Values from experiment

- PbTiO3 (ceramic, poled ceramic): piezoelectric coefficient d31 (experimental) -4 pC/N
- BaTiO3 (perpendicular to polarisation, typical value): piezoelectric coefficient d31 (experimental) -56 pC/N
- PbMg0.0473Nb0.0947Zr0.416Ti0.442O3 (ceramic, perovskite, poled, morphotropic phase boundary composition, 298 K): piezoelectric coefficient d31 (experimental) -243 pC/N
- PbZr0.55Ti0.45O3 (ceramic, poled): piezoelectric coefficient d31 (experimental) -36.7 pC/N
- LiGaO2 (orthorhombic, class 2mm): piezoelectric coefficient d31 (experimental) -2.8 pC/N
- Pb0.7Sr0.3Nb2O6 (ceramic): piezoelectric coefficient d31 (experimental) -53.4 pC/N
- Bi4Ti3O12 (ceramic, poled ceramic): piezoelectric coefficient d31 (experimental) -2 pC/N
- Pb0.988(Ti0.48Zr0.52)0.976Nb0.024O3 (ceramic, perovskite, tetragonal, poled): piezoelectric coefficient d31 (experimental) -171 pC/N
- Pb0.90Sr0.10Zr0.53Ti0.47O3 (ceramic, poled): piezoelectric coefficient d31 (experimental) -103 pC/N
- BaTiO3 (ceramic, magnitude only): piezoelectric coefficient d31 (experimental) 78 pC/N
- BaTiO3 (ceramic, 298 K): piezoelectric coefficient d31 (experimental) -60 pC/N
- Na0.5K0.5NbO3 (ceramic): piezoelectric coefficient d31 (experimental) -51 pC/N
- LiNbO3: piezoelectric coefficient d31 (experimental) -1.4 pC/N
- (Ba0.80Pb0.08Ca0.12)TiO3 (ceramic): piezoelectric coefficient d31 (experimental) -35 pC/N
- LiNbO3: piezoelectric coefficient d31 (experimental) -0.91 pC/N
- BaTiO3 (ceramic, commercial cobalt-doped, poled, typical datasheet value): piezoelectric coefficient d31 (experimental) -42 pC/N
- (Pb0.70Ba0.30)Nb2O6 (ceramic): piezoelectric coefficient d31 (experimental) -40 pC/N
- LiNbO3 (from extensional vibration mode, 298 K): piezoelectric coefficient d31 (experimental) -0.864 pC/N
- BaTiO3: piezoelectric coefficient d31 (experimental) -77 pC/N
- Pb(Zr0.52Ti0.48)O3 (ceramic, perovskite, poled ceramic, 298 K): piezoelectric coefficient d31 (experimental) -93.5 pC/N
- CdS (labelled cubic but constants have hexagonal symmetry, 298 K): piezoelectric coefficient d31 (experimental) -5 pC/N
- (Pb0.855Nd0.11)(Ti0.94Mn0.02In0.04)O3 (ceramic, perovskite, poled ceramic, 298 K): piezoelectric coefficient d31 (experimental) -6.4 pC/N
- Pb0.93La0.07Zr0.6Ti0.4O3 (ceramic): piezoelectric coefficient d31 (experimental) -262 pC/N
- NaNO2 (orthorhombic): piezoelectric coefficient d31 (experimental) -1.1 pC/N